Measured properties

As measured, Tb0.4Y0.6Ni2B2C (in the basal plane) is found to have a Curie-Weiss temperature of 5.7 K.
As measured, NiSO4 (Curie-Weiss fit to paramagnetic susceptibility) is found to have a Curie-Weiss temperature of -79 K.
As measured, Eu0.2Au0.8 (amorphous) is found to have a Curie-Weiss temperature of 10 K.
As measured, FeGe2 (I4/mcm, CuAl2 type (C16)) is found to have a Curie-Weiss temperature of 90 K.